Reported measurements

[lab-measured] FeS (pyrrhotite, 298 K): formation enthalpy = -100 kJ/mol
[lab-measured] CdCl2 (298 K): formation enthalpy = -389 kJ/mol
[lab-measured] Fe2TiO4 (298 K): formation enthalpy = -1520 kJ/mol
[lab-measured] ZrC (298 K): formation enthalpy = -199 kJ/mol
[lab-measured] NbI5 (298 K): formation enthalpy = -270 kJ/mol
[lab-measured] Te8O10(PO4)4 (298 K): formation enthalpy = -5840 kJ/mol
[lab-measured] Na4P2O7 (rhomb, 298 K): formation enthalpy = -3170 kJ/mol
[lab-measured] GeSe2 (mean of two discrepant calorimetric methods, uncertainty 12 kJ/mol, 298.15 K): formation enthalpy = -93 kJ/mol